Experimental results

composition	quadrupole splitting (experimental) [mm/s]
FeSO4(H2O)7 (for Fe, 298 K)	3.15